U (4f7/2, for U) was studied experimentally, and its core-level binding energy equals 377.3 eV.